Experiment gives TiO a unit cell of a = 4.15 Å. Experiment gives Ta2GaC (211 MAX phase) a unit cell of a = 3.1 Å, c = 13.57 Å. Experiments find that HoRu2Ge2 (I4/mmm, CeAl2Ga2 type) has a unit cell of a = 4.211 Å, c = 9.801 Å. Experiment gives BP (300 K) a unit cell of a = 4.54 Å. Experiments find that CaMn(SiO3)2 (johannsenite, diopside type, monoclinic) has a unit cell of c = 5.27 Å. Experiment gives Bi4Fe2O9 (tetragonal) a unit cell of a = 12.102 Å, c = 17.865 Å. Experiments find that LaPd2Sb2 (P4/nmm, polycrystal, CaBe2Ge2 type) has a unit cell of a = 4.568 Å, c = 10.266 Å. Experiment gives TbNiAl0.6In0.4 (powder, 300 K) a unit cell of a = 7.21 Å, c = 3.836 Å.